## SnO2
Experimental results
static permittivity: 12.5

## SiO2 (at 60 Hz)
Experimental results
static permittivity: 4.42

## Ca3Ti2O7 (ceramic, at 2.69 GHz)
Experimental results
static permittivity: 46

## Pb0.7Ca0.3TiO3 (film, sputtered, along polarisation direction)
Experimental results
static permittivity: 270

## NdYBaZn0.45Cu0.55O5 (ceramic, microwave frequency)
Experimental results
static permittivity: 17.1

## VO2 (monoclinic, semiconducting phase, below the metal-semiconductor transition, along a)
Experimental results
static permittivity: 24

## KH2PO4 (clamped (constant strain), along c, 298 K)
Experimental results
static permittivity: 21

## Ca0.2Sr0.8Ti0.2Mg0.2667Nb0.5333O3 (ceramic, at microwave frequency)
Experimental results
static permittivity: 45

## Sr5Nb4O15 (ceramic, at 4.84 GHz)
Experimental results
static permittivity: 40

## (Bi0.5Na0.5)0.94Ba0.06TiO3 (film, rhombohedral perovskite, undoped epitaxial film, at 1 MHz, zero bias, along [001])
Experimental results
static permittivity: 340

## Sr(NO3)2 (polycrystal, Sr(NO3)2 structure, 298 K)
Experimental results
static permittivity: 5.17

## Li3.04Mg2NbO6 (ceramic, rock-salt type, at 9.85 GHz, nominal composition with excess Li)
Experimental results
static permittivity: 15.8